Measured properties

Experiment gives Al2O3 (ceramic, 3-7% porosity, 298 to 1773 K) a linear thermal expansion coefficient of 9.3 10⁻⁶/K.

Experiment gives La2NiO4 (mean value, 293 to 1273 K) a linear thermal expansion coefficient of 13 10⁻⁶/K.

Experiments find that Se (hexagonal, in the basal plane, 298 K) has a linear thermal expansion coefficient of 74 10⁻⁶/K.

Experiments find that Cu (80 K) has a linear thermal expansion coefficient of 8.3 10⁻⁶/K.

Experiment gives CrO2 (tetragonal, along c, 298 K) a linear thermal expansion coefficient of -15 10⁻⁶/K.

Experiments find that Si3N4 (γ, 1000 K) has a linear thermal expansion coefficient of 6.5 10⁻⁶/K.

Experiments find that CaCO3 (aragonite, third principal axis) has a linear thermal expansion coefficient of 10 10⁻⁶/K.

Experiment gives Fe (alpha (bcc), 99.9+% purity, 293 to 373 K) a linear thermal expansion coefficient of 12 10⁻⁶/K.

Experiment gives HfC (fcc) a linear thermal expansion coefficient of 6.6 10⁻⁶/K.

Experiment gives C (P63/mmc, graphite, in the basal plane, 100 K) a linear thermal expansion coefficient of -0.4 10⁻⁶/K.

Experiments find that Cu (hard drawn) has a linear thermal expansion coefficient of 17 10⁻⁶/K.

Experiment gives Y2Mo3O12 (orthorhombic, mean linear, dehydrated, 2 to 1073 K) a linear thermal expansion coefficient of -9.4 10⁻⁶/K.

Experiments find that Co (293 to 373 K) has a linear thermal expansion coefficient of 12 10⁻⁶/K.

Experiment gives ZnAl2O4 (298 to 773 K) a linear thermal expansion coefficient of 8 10⁻⁶/K.

Experiments find that NaCl (Fm-3m, NaCl structure, 800 K) has a linear thermal expansion coefficient of 56 10⁻⁶/K.

Experiment gives Pr (P63/mmc, α-La type, 298 K) a linear thermal expansion coefficient of 6.7 10⁻⁶/K.